{"formula": "SiC (material of density 3.00 g/cm3)", "source": "measured", "linear thermal expansion coefficient [10⁻⁶/K]": 2.3}
{"formula": "Al0.5Ga0.5PO4 (F-43m, high cristobalite, cubic, above transition at 340 C)", "source": "measured", "linear thermal expansion coefficient [10⁻⁶/K]": 5.5}
{"formula": "Fe3O4 (Fd-3m, magnetite, mean coefficient)", "source": "measured", "linear thermal expansion coefficient [10⁻⁶/K]": 8.7}
{"formula": "ZrW2O8 (film, cubic, on quartz, sputtered, annealed, 473 to 973 K)", "source": "measured", "linear thermal expansion coefficient [10⁻⁶/K]": -4.8}
{"formula": "La0.6Sr0.4CoO3 (ceramic)", "source": "measured", "linear thermal expansion coefficient [10⁻⁶/K]": 19}
{"formula": "V (Im-3m, bcc, 293 to 373 K)", "source": "measured", "linear thermal expansion coefficient [10⁻⁶/K]": 8.3}
{"formula": "I2", "source": "measured", "linear thermal expansion coefficient [10⁻⁶/K]": 84}
{"formula": "ThO2 (Fm-3m, fluorite, 298 to 2755 K)", "source": "measured", "linear thermal expansion coefficient [10⁻⁶/K]": 11}
{"formula": "TlBr (288 to 333 K)", "source": "measured", "linear thermal expansion coefficient [10⁻⁶/K]": 51}
{"formula": "SiC (ceramic, sintered SiC, 0% apparent porosity, 293 to 1273 K)", "source": "measured", "linear thermal expansion coefficient [10⁻⁶/K]": 4.6}
{"formula": "LaCoO3 (298 K)", "source": "measured", "linear thermal expansion coefficient [10⁻⁶/K]": 22}
{"formula": "TiO2 (powder, 323 to 723 K)", "source": "measured", "linear thermal expansion coefficient [10⁻⁶/K]": 8.4}
{"formula": "BaFe12O19 (P63/mmc, magnetoplumbite, in the basal plane, 293 K)", "source": "measured", "linear thermal expansion coefficient [10⁻⁶/K]": 7}
{"formula": "BeO (ceramic, variable material, about 175 lb/ft3 density, 293 to 672 K)", "source": "measured", "linear thermal expansion coefficient [10⁻⁶/K]": 8.5}
{"formula": "Ta (Im-3m, bcc, 1100 K)", "source": "measured", "linear thermal expansion coefficient [10⁻⁶/K]": 7.3}
{"formula": "Ta2C (approximate value)", "source": "measured", "linear thermal expansion coefficient [10⁻⁶/K]": 7.8}